What is the band gap of Zr3Ir? It has none, as it is a metal. Zirconium(II) iodide (ZrI2) is known to have a band gap of 0.1 eV.